Laboratory data

## Ca2.89Mg0.11SiO5 (Cm, M3, X-ray density)
Lab-measured results
density: 3.158 g/cm³

## FeO(OH) (Pnma, α (goethite), 298 K)
Lab-measured results
density: 4.269 g/cm³

## Mn2SiO4 (Pnma, olivine)
Lab-measured results
density: 4.127 g/cm³

## ICl3 (triclinic, 298 K)
Lab-measured results
density: 3.2 g/cm³

## Th2S5 (Pbcn, orthorhombic)
Lab-measured results
density: 6.99 g/cm³

## Rh(NH3)6Cl3 (298 K)
Lab-measured results
density: 2.008 g/cm³

## Ag2BaSnSe4 (orthorhombic, calculated from X-ray cell)
Lab-measured results
density: 5.88 g/cm³

## Po (β (simple rhombohedral), 298 K)
Lab-measured results
density: 9.352 g/cm³

## Hf2Al3
Lab-measured results
density: 8.036 g/cm³

## Bi2Te2Se (kawazulite, calculated from X-ray cell)
Lab-measured results
density: 8.08 g/cm³

## Pu2O3 (α, body-centered cubic, theoretical (X-ray) density)
Lab-measured results
density: 10.2 g/cm³

## KClO3 (monoclinic)
Lab-measured results
density: 2.34 g/cm³

## LiMnPO4 (theoretical (crystallographic) density)
Lab-measured results
density: 3.4 g/cm³

## ZnS (powder, white pigment, printed as relative density)
Lab-measured results
density: 4 g/cm³

## Al0.5Dy3(Si0.50Al0.50)S7 (hexagonal)
Lab-measured results
density: 5.232 g/cm³

## ThC2 (monoclinic, 298 K)
Lab-measured results
density: 9 g/cm³

## Sr2B11O16(OH)5(H2O) (veatchite)
Lab-measured results
density: 2.62 g/cm³

## PbO (Pbcm, massicot, X-ray density)
Lab-measured results
density: 9.642 g/cm³

## MgEr6Ge2S14 (hexagonal, X-ray density)
Lab-measured results
density: 5.706 g/cm³

## CaAl2Si2O7(OH)2(H2O) (lawsonite, given as specific gravity)
Lab-measured results
density: 3.1 g/cm³

## MoBr3
Lab-measured results
density: 4.89 g/cm³

## CrF3(H2O)3 (hexagonal)
Lab-measured results
density: 2.2 g/cm³

## Al0.4Ba3.6Fe2S7.4 (P-1)
Lab-measured results
density: 3.9 g/cm³

## Na3AlF6 (cubic, high-temperature phase, stable above 565 C)
Lab-measured results
density: 2.77 g/cm³